Laboratory data

When NaAlSiO4 (amorphous, at 589 nm) is measured, the refractive index is 1.51.